composition & method & refractive index \\
\hline
TlGa(SO4)2(H2O)12 (at 431 nm, alum, 283 to 293 K) & experiment & 1.5201 \\
Cu(UO2)2(AsO4)2(H2O)8 (P4/nmm, at 589 nm, metazeunerite, natural, Tintic; water content may vary, along c) & experiment & 1.63 \\
SiO2 (amorphous, electronic long-wavelength limit, extrapolated from dispersion) & experiment & 1.4506 \\
NH4VO3 (Pbcm, at 589 nm, greatest principal value) & experiment & 1.925 \\
AgCN (at 589 nm, along c, 298 K) & experiment & 1.94 \\
NaCl (Fm-3m, powder, at 589 nm, halite) & experiment & 1.542 \\
CaMg0.91Fe0.09Si2O6 (C2/c, at 589 nm, diopside, minor Al2O3, Fe2O3 and excess MgSiO3/FeSiO3 neglected in composition; averaged over similar samples, middle principal value) & experiment & 1.678 \\
MgAl2O4 (spinel) & experiment & 1.72 \\